Experimental results

## Cu0.893Ni0.107 (90 wt% Cu, 273 K)
Measured results
resistivity: 13.69 μΩ cm

## Nb4AlC3 (ceramic, spark plasma sintered, minor Al3Nb impurity, 1100 K)
Measured results
resistivity: 132 μΩ cm

## Fe0.942Si0.058 (nominal 3% Si by weight, grain-oriented)
Measured results
resistivity: 47 μΩ cm

## Au0.2648Pd0.7352 (293 K)
Measured results
resistivity: 25.23 μΩ cm

## TiC (298 K)
Measured results
resistivity: 30.3 μΩ cm

## Ni0.81Fe0.19 (film, electroplated Permalloy)
Measured results
resistivity: 20 μΩ cm

## UN (cubic)
Measured results
resistivity: 208 μΩ cm

## Dy (at standard temperature, along c)
Measured results
resistivity: 77.4 μΩ cm

## Mo4O11 (η, monoclinic, along c, 300 K)
Measured results
resistivity: 240 μΩ cm

## Pt (150 K)
Measured results
resistivity: 4.89 μΩ cm

## CuCr2Se4 (Fd-3m, ceramic, spinel, conductivity, pressure-sintered, 98.5% dense, 298 K)
Measured results
resistivity: 382 μΩ cm

## Pb2Ru2O6.5 (ceramic, pyrochlore, sintered sample, 298 K)
Measured results
resistivity: 470 μΩ cm

## Ni (polycrystal, 900 K)
Measured results
resistivity: 38.6 μΩ cm

## Pt (annealed)
Measured results
resistivity: 9.83 μΩ cm

## Cd (conductivity)
Measured results
resistivity: 7.496 μΩ cm

## Al (A5L conductor grade, 293.15 K)
Measured results
resistivity: 2.8264 μΩ cm